- Ru (sublimation enthalpy at 25 C, 298 K): cohesive energy (experimental) 670 kJ/mol
- C (graphite, heat of sublimation to monatomic gas, 300 K): cohesive energy (experimental) 717 kJ/mol